Table 4. Band gap of some solids
Material	$E_g$ (eV)
osmium disilicide	1.4
Fe₃Sc₂Si₅	0